Reported measurements

As measured, Si (0 K) is found to have a spin-orbit splitting of the valence band of 0.04 eV.
Ge (zero-pressure intercept of linear fit, 10 K) was studied experimentally, and its spin-orbit splitting of the valence band equals 0.294 eV.
InSb (low temperature) was studied experimentally, and its spin-orbit splitting of the valence band equals 0.82 eV.
ZnTe (F-43m, zinc blende, room temperature, 298 K) was studied experimentally, and its spin-orbit splitting of the valence band equals 0.91 eV.
Si (200 K) was studied experimentally, and its spin-orbit splitting of the valence band equals 0.044 eV.
As measured, Mg2Ge is found to have a spin-orbit splitting of the valence band of 0.2 eV.
As measured, CdSiP2 (300 K) is found to have a spin-orbit splitting of the valence band of 0.07 eV.
As measured, AlSb (cubic) is found to have a spin-orbit splitting of the valence band of 0.676 eV.